As measured, Co9S8 (Fm-3m, cubic, Co-poor limit) is found to have a unit cell of a = 9.926 Å.
As measured, LaMnO3 (orthorhombic) is found to have a unit cell of b = 7.668 Å.
As measured, In5La4S13 (Nd4In5S13 type) is found to have a unit cell of a = 21.393 Å, b = 11.843 Å, c = 4.061 Å.
Ag2S (Im-3m, β-Ag2S argentite, bcc, 523 K) was studied experimentally, and its unit cell equals a = 4.889 Å.
Be6Ca8(SiO4)6(SO4)2 (cubic) was studied experimentally, and its unit cell equals a = 8.77 Å.
As measured, BaZrO3 (perovskite (E2_1), indexed as cubic perovskite type) is found to have a unit cell of a = 4.19 Å.
Ti (film, ion-beam sputtered (001)-oriented film) was studied experimentally, and its unit cell equals c = 4.72 Å.
As measured, SiO2 (keatite (tetragonal), 298 K) is found to have a unit cell of a = 7.46 Å, c = 8.59 Å.
Pr2Ni2Ga (Mo2NiB2 type) was studied experimentally, and its unit cell equals a = 5.514 Å, b = 8.516 Å, c = 4.294 Å.
As measured, CrTe (NiAs type) is found to have a unit cell of a = 3.989 Å, c = 6.223 Å.
As measured, NdIr3B2 (ErIr3B2 type) is found to have a unit cell of a = 5.513 Å, b = 9.54 Å, c = 3.084 Å.
As measured, Mn3Ge (tetragonal) is found to have a unit cell of a = 3.81 Å, c = 7.26 Å.